Experimental results

- Fe2O3 (R-3c, hematite, along c, 298 K): linear thermal expansion coefficient (experimental) 9.34 10⁻⁶/K
- Pb (fcc, 23 to 293 K): linear thermal expansion coefficient (experimental) 25.1 10⁻⁶/K
- Cr (298 K): linear thermal expansion coefficient (experimental) 6.9 10⁻⁶/K
- C (Fd-3m, diamond, nominal 20-1000 C mean, from bond distances, 293 to 1273 K): linear thermal expansion coefficient (experimental) 3.5 10⁻⁶/K
- Te (trigonal, in the basal plane, 300 K): linear thermal expansion coefficient (experimental) 30 10⁻⁶/K
- GeO2 (amorphous, glass): linear thermal expansion coefficient (experimental) 6 10⁻⁶/K
- Ta (polycrystal, listed as ambient, may be a mean to higher temperature): linear thermal expansion coefficient (experimental) 6.6 10⁻⁶/K
- Al2O3: linear thermal expansion coefficient (experimental) 7.92 10⁻⁶/K
- CaHfO3 (373 to 873 K): linear thermal expansion coefficient (experimental) 3.6 10⁻⁶/K
- TiO1.97 (tetragonal, oxygen-deficient, along c): linear thermal expansion coefficient (experimental) 10.45 10⁻⁶/K
- ZrC (293 to 2673 K): linear thermal expansion coefficient (experimental) 8.77 10⁻⁶/K
- TlCl (293 to 423 K): linear thermal expansion coefficient (experimental) 56 10⁻⁶/K
- BaAl2Ti6O16 (ceramic, hollandite, 96% dense, 298 to 1000 K): linear thermal expansion coefficient (experimental) 8.3 10⁻⁶/K
- NaCl (Fm-3m, NaCl structure, 100 K): linear thermal expansion coefficient (experimental) 25.2 10⁻⁶/K
- Am: linear thermal expansion coefficient (experimental) 7.5 10⁻⁶/K
- ZnSe (polycrystal, 303 to 723 K): linear thermal expansion coefficient (experimental) 8.2 10⁻⁶/K
- Mo (mean up to 100 C): linear thermal expansion coefficient (experimental) 4.9 10⁻⁶/K
- SiO2 (amorphous, bulk fused silica): linear thermal expansion coefficient (experimental) 0.55 10⁻⁶/K
- Ni (mean up to 100 C): linear thermal expansion coefficient (experimental) 13.3 10⁻⁶/K
- KCl (100 to 600 K): linear thermal expansion coefficient (experimental) 37.7 10⁻⁶/K
- As (rhombohedral, along a, 293 to 673 K): linear thermal expansion coefficient (experimental) 0 10⁻⁶/K
- Pu (δ', body-centered tetragonal, 725 to 749 K): linear thermal expansion coefficient (experimental) -63 10⁻⁶/K
- SiO2 (amorphous, fused silica, Ambersil T01E): linear thermal expansion coefficient (experimental) 0.5 10⁻⁶/K
- SiO2 (polycrystal, quartz, 800 K): linear thermal expansion coefficient (experimental) 32.2 10⁻⁶/K
- Mo (273 to 293 K): linear thermal expansion coefficient (experimental) 5.3 10⁻⁶/K
- BaY2O4 (orthorhombic, 298 to 1273 K): linear thermal expansion coefficient (experimental) 10.8 10⁻⁶/K
- Cr0.65Mo0.35 (well-annealed alloy, provisional values, 800 K): linear thermal expansion coefficient (experimental) 9.5 10⁻⁶/K
- Si (first-order temperature coefficient, 298 K): linear thermal expansion coefficient (experimental) 2.84 10⁻⁶/K
- SiC (ceramic, indicative value, 298 to 1273 K): linear thermal expansion coefficient (experimental) 4.7 10⁻⁶/K
- RbBr (Fm-3m, NaCl structure, 300 K): linear thermal expansion coefficient (experimental) 36.9 10⁻⁶/K
- Al2O3 (R-3c, corundum, mean up to 1500 °C, along a): linear thermal expansion coefficient (experimental) 7.96 10⁻⁶/K
- (ZrO2)0.97(Y2O3)0.03 (ceramic, approximate value, >98% dense, 293 to 1273 K): linear thermal expansion coefficient (experimental) 11 10⁻⁶/K